{"formula": "BeAlSiO4(OH) (at 589 nm, euclase, single value)", "source": "measured", "refractive index": 1.655}